Values from experiment

In the laboratory, Ca2MgAl2(SiO4)(Si2O7)(OH)2(H2O) (pumpellyite) shows a monoclinic angle β of 98 °.